formula & method & electron–phonon coupling constant \\
\hline
Nb3Ge (Pm-3n, A15, approximate value, McMillan) & experiment & 1.7 \\
Ti (from Tc and Debye temperature with mu* = 0.13, McMillan) & experiment & 0.38 \\
Ta0.335Nb0.335Hf0.11Zr0.11Ti0.11 (McMillan) & experiment & 0.83 \\
Mo (amorphous, tunnelling) & experiment & 0.9 \\
Nb (film, from relaxation rate using literature mean-square phonon frequency, 298 K) & experiment & 1.16 \\
In (tunnelling) & experiment & 0.834 \\
In (fct, tunnelling) & experiment & 0.834 \\
V3Ga (film, from relaxation rate using literature mean-square phonon frequency, 298 K) & experiment & 0.83 \\
Tl (tunnelling) & experiment & 0.78 \\
Nb0.6Mo0.4 (bcc, from measured Tc with mu* = 0.13, McMillan) & experiment & 0.41 \\
Al & experiment & 0.4 \\
Sn (from measured Tc with mu*=0.1 and mean phonon frequency 110 K, McMillan) & experiment & 0.69 \\
Mg (empirical, from tunnelling, Tc and specific heat) & experiment & 0.35 \\
Ti (film, from electron relaxation time, Debye phonon spectrum assumed, 298 K) & experiment & 0.58 \\
HfMoNbTiZr (Im-3m, bcc, McMillan) & experiment & 0.63 \\
La0.82Al0.18 (amorphous, mu* = 0.13, Debye temperature estimated by scaling, McMillan) & experiment & 0.85 \\
Nb0.118Mo0.313Ru0.398Rh0.071Pd0.100 (P63/mmc, hcp) & experiment & 0.63 \\
Sn0.9Cu0.1 (amorphous) & experiment & 1.8 \\
La0.80Al0.20 (amorphous, from low-temperature thermopower enhancement) & experiment & 1.26 \\
C4KHg (mu* = 0.1 assumed, McMillan) & experiment & 0.38 \\
Nb0.055Mo0.301Re0.187Ru0.383Rh0.074 (P63/mmc, hcp) & experiment & 0.62 \\
Nb (approximate) & experiment & 1 \\
In (empirical value) & experiment & 0.81 \\
HfV2 (Laves phase) & experiment & 1 \\
Be & experiment & 0.2 \\
Ti (P63/mmc, hcp, from Tc and Debye temperature with mu* = 0.17, McMillan) & experiment & 0.445 \\
Ta & experiment & 0.65 \\
Pb0.88In0.12 (film, tunnelling, 1.17 K) & experiment & 1.57 \\
Mo0.221Re0.222Ru0.278Pd0.102Pt0.183 (hcp) & experiment & 0.47 \\
CaOs4P12 (filled skutterudite, McMillan) & experiment & 0.47 \\
Zr (P63/mmc, hcp, from Tc and Debye temperature with mu* = 0.17, McMillan) & experiment & 0.475 \\
In0.17Tl0.83 (tunnelling) & experiment & 0.98 \\